Laboratory data

compound, source, density [g/cm³]
"CdCl2 (rhombohedral, 298 K)", measured, 4.08
"Fe2O3 (maghemite, cubic)", measured, 4.88
"K2Cu(SO4)Cl2 (Pnma, chlorothionite)", measured, 2.67
"Cu2(UO2)3(CO3)2O2(OH)2(H2O)4 (P-1, roubaultite, calculated from unit cell)", measured, 4.71
In (initial density of shock-wave samples), measured, 7.281
"NbF4 (I4/mmm, tetragonal, X-ray density)", measured, 4.13
Ca, measured, 1.538
CoP3, measured, 4.407